Experimental results

SiO2 (α-quartz, from thermal diffusivity, density and heat capacity, along a) was studied experimentally, and its thermal conductivity equals 6.47 W/(m K). As measured, TiN (ceramic) is found to have a thermal conductivity of 28 W/(m K). MgO (single crystal or low-porosity sintered, 1273 K) was studied experimentally, and its thermal conductivity equals 7.11 W/(m K). As measured, Bi6Cu2Se3.8Cl0.2O6 (polycrystal, lattice part, perpendicular to sintering pressure, 300 K) is found to have a thermal conductivity of 0.95 W/(m K). TlCl (cubic, 311 to 354 K) was studied experimentally, and its thermal conductivity equals 0.75 W/(m K). Fe0.923Si0.077 (approximate, composition from weight percent, 573 K) was studied experimentally, and its thermal conductivity equals 28 W/(m K). As measured, Nd2Zr2O7 (673 K) is found to have a thermal conductivity of 1.4 W/(m K). Bi0.5Sb1.5Te3 (lattice part, along c, 300 K) was studied experimentally, and its thermal conductivity equals 0.49 W/(m K). As measured, MoSe2 (film, exfoliated, 45 nm thick, in the basal plane, 300 K) is found to have a thermal conductivity of 11.1 W/(m K). As measured, Ge is found to have a thermal conductivity of 56.4 W/(m K). As measured, BN (pyrolytic, parallel to layers, 95.6% dense, in the basal plane, 300 K) is found to have a thermal conductivity of 390 W/(m K). As measured, Ho3Al5O12 (garnet, 300 K) is found to have a thermal conductivity of 9.3 W/(m K). V (373 K) was studied experimentally, and its thermal conductivity equals 30.9 W/(m K). SiC (substrate material, 373 K) was studied experimentally, and its thermal conductivity equals 310 W/(m K). Ce0.1Co4Sb12 (1.9e+20 carriers per cm³, filled skutterudite, nominal filling, 4.7% void occupancy found) was studied experimentally, and its thermal conductivity equals 3.97 W/(m K). As measured, Ni (Fm-3m, fcc, 293 K) is found to have a thermal conductivity of 92 W/(m K). Al6Si2O13 (ceramic, mullite, 1273 K) was studied experimentally, and its thermal conductivity equals 3.7 W/(m K). V2AlC (211 MAX phase, lattice part, 298 K) was studied experimentally, and its thermal conductivity equals 19 W/(m K). U (573 K) was studied experimentally, and its thermal conductivity equals 33.4 W/(m K). Si (high purity, 300 K) was studied experimentally, and its thermal conductivity equals 148 W/(m K). Zn (573 K) was studied experimentally, and its thermal conductivity equals 102.1 W/(m K). TiC (cubic) was studied experimentally, and its thermal conductivity equals 21 W/(m K). Mn (298 K) was studied experimentally, and its thermal conductivity equals 7.79 W/(m K). As measured, Si (film, single-crystal SOI layer, 1.60 um thick, undoped, 300 K) is found to have a thermal conductivity of 138 W/(m K). As measured, WC (ceramic) is found to have a thermal conductivity of 85 W/(m K). SiO2 (amorphous, 673 K) was studied experimentally, and its thermal conductivity equals 1.8 W/(m K). As measured, Mo (Im-3m, bcc, 293 K) is found to have a thermal conductivity of 146 W/(m K). As measured, Nb (173 K) is found to have a thermal conductivity of 53.3 W/(m K). Zr (1473 K) was studied experimentally, and its thermal conductivity equals 28 W/(m K). As measured, Cu (332 K) is found to have a thermal conductivity of 384 W/(m K). As measured, C (graphite, 352 K) is found to have a thermal conductivity of 155 W/(m K). As measured, SiO2 (amorphous, transparent silica glass, 190 K) is found to have a thermal conductivity of 1.135 W/(m K).